Np3O8 (for Np, 77 K) by measurement -> quadrupole splitting 1.4 mm/s
Cs2(AuBr2)(AuBr4) (powder, Au(I) site, for Au, 16 K) by measurement -> quadrupole splitting 4.7 mm/s